Experimental results

formula & method & density [g/cm³] \\
\hline
CdS (hexagonal, 298 K) & experiment & 4.8 \\
NaBePO4 (beryllonite, 298 K) & experiment & 2.8 \\
U (β, 935 K) & experiment & 18 \\
Co (298 K) & experiment & 8.9 \\